[measured] SiO2 (silica-theta-1 (TON), porosil framework, may contain organic template): unit cell = a = 13.8 Å, b = 17.4 Å, c = 5 Å
[measured] Cu0.9381In0.0619 (303 K): unit cell = a = 3.673 Å
[measured] Ca(Er0.5Ta0.5)O3 (perovskite, monoclinic): unit cell = a = 4.02 Å, b = 4.01 Å, c = 4.02 Å
[measured] PuB4 (tetragonal): unit cell = a = 7.102 Å, c = 4.003 Å
[measured] C4.9CuCl2 (stage 1 graphite intercalation compound, c-axis identity period (layer repeat)): unit cell = c = 9.4 Å
[measured] Al (extrapolated to 0 K, 0 K): unit cell = a = 4.032 Å
[measured] Mg5(SiO4)2(OH)2 (chondrodite, synthetic, a-unique setting, alpha = 108.71 deg): unit cell = a = 4.752 Å, b = 10.35 Å, c = 7.914 Å
[measured] B (tetragonal, graphitic): unit cell = a = 8.57 Å